Experimental results

Researchers measured N2 (cubic, 20 K) and found that its unit cell is a = 5.66 Å.

Researchers measured YCrB4 (298 K) and found that its unit cell is b = 11.475 Å.

Researchers measured YTa0.85Nb0.15O4 (powder, M' (monoclinic), doped with Eu3+ and Tb3+) and found that its unit cell is a = 5.299 Å, b = 5.476 Å, c = 5.072 Å.

Researchers measured PrO2 (Fm-3m, fluorite, 298 K) and found that its unit cell is a = 5.392 Å.